Laboratory data

CaWO4 (at 589 nm, scheelite, natural mineral, along c) by measurement -> refractive index 1.9
CdTe (F-43m, zincblende, 300 K) by measurement -> refractive index 2.8
PbO (at 589 nm, least principal value) by measurement -> refractive index 2.5
Ag (at 500 nm) by measurement -> refractive index 0.13